Values from experiment

Experiments find that C (at 546.1 nm, diamond, type IIA) has a refractive index of 2.4237. Experiments find that BaCa(CO3)2 (P321, at 589 nm, paralstonite, in the basal plane) has a refractive index of 1.672. Experiments find that K2SnCl6 (at 486.1 nm) has a refractive index of 1.6717. Experiments find that Al0.2Ga0.8As (at 870 nm) has a refractive index of 3.46. Experiment gives Na2H2P2O7(H2O)6 (at 589 nm, anisotropic crystal) a refractive index of 1.4645. Experiment gives BN (F-43m, zincblende, about 540-590 nm where possible) a refractive index of 2.117. Experiments find that UO2CO3(H2O) (at 589 nm, middle principal value) has a refractive index of 1.588. Experiment gives MgSO4(H2O)5 (at 589 nm, least principal value) a refractive index of 1.482. Experiments find that Cu (film, at 1100 nm) has a refractive index of 0.13. Experiment gives Zn2AsO4(OH) (at 589 nm, paradamite, greatest principal value) a refractive index of 1.78. Experiment gives In0.44Sn0.03O0.53 (amorphous, film, at 730 nm, indium tin oxide, 200 nm thick, grown at room temperature in 10 mtorr oxygen) a refractive index of 1.9. Experiments find that Pb2(CO3)Cl2 (at 589 nm, phosgenite, least principal value) has a refractive index of 2.118.